compound & method & unit cell \\
\hline
Sb2Te3 (R-3m, tetradymite, 298 K) & experiment & a = 4.25 Å, c = 30.3 Å \\
Br (Cl type, solid bromine, below melting point) & experiment & a = 6.68 Å, b = 4.49 Å, c = 8.74 Å \\
Na2CoAl10O17 (R-3m, β"-alumina, idealized formula, sample Na- and Co-deficient) & experiment & a = 5.615 Å, c = 33.712 Å \\
Ni3(OH)4CO3(H2O)4 (zaratite, probably cubic) & experiment & a = 6.16 Å \\
HfTe1.939 (P-3m1) & experiment & a = 3.949 Å, c = 6.651 Å \\
NiInCrO4 (Fd-3m, spinel) & experiment & a = 8.561 Å \\
ZrSiO4 (I41/amd, zircon) & experiment & a = 6.55 Å, c = 5.95 Å \\
ZnGa2S4 (I-4, defect chalcopyrite, structure assignment uncertain, 298 K) & experiment & a = 5.274 Å, c = 10.44 Å \\